Measured properties

Q: What Pockels coefficient has been measured for KH2PO4 (at 3390 nm, r63, unclamped)?
A: 9.7 pm/V.

Task: give the experimental result for BaTiO3 (tetragonal 4mm, r13, 303 K).
Answer: Pockels coefficient 8 pm/V

Q: What Pockels coefficient has been measured for CdS (at 10600 nm, r13, unclamped)?
A: 2.45 pm/V.

Task: give the experimental result for Li2B4O7 (r13).
Answer: Pockels coefficient 2.64 pm/V

Task: give the experimental result for KH2PO4 (r63, unclamped).
Answer: Pockels coefficient 10.5 pm/V

Task: give the experimental result for LiNbO3 (at 633 nm, effective rc, unclamped).
Answer: Pockels coefficient 21.1 pm/V

Q: What Pockels coefficient has been measured for ZnSe (at 546 nm, cubic (-43m), r41, unclamped)?
A: 2 pm/V.

Q: What Pockels coefficient has been measured for LiNbO3 (trigonal, r13, congruent)?
A: 8.6 pm/V.

Q: What Pockels coefficient has been measured for LiTaO3 (at 1152.3 nm, r13, clamped, 298 K)?
A: 5.2 pm/V.

Task: give the experimental result for LiNbO3 (at 633 nm, r22, clamped, absolute value, congruent, 2 mol% ZrO2, 298 K).
Answer: Pockels coefficient 2.9 pm/V

Q: What Pockels coefficient has been measured for Li2B4O7 (at 633 nm, tetragonal, r33, unclamped)?
A: 3.67 pm/V.

Task: give the experimental result for LiNbO3 (at 633 nm, r22, unclamped, absolute value, congruent, 1.5 mol% ZrO2, 298 K).
Answer: Pockels coefficient 6.1 pm/V

Task: give the experimental result for HgS (at 3390 nm, trigonal (class 32), r41, clamped).
Answer: Pockels coefficient 2.4 pm/V

Task: give the experimental result for Ba2NaNb5O15 (at 633 nm, rc, unclamped).
Answer: Pockels coefficient 34 pm/V

Task: give the experimental result for Tl2Mn2(SO4)3 (r41, unclamped, at 453-642 nm).
Answer: Pockels coefficient 2.1 pm/V

Q: What Pockels coefficient has been measured for CdS (at 10600 nm, wurtzite, effective rc, unclamped)?
A: 5.5 pm/V.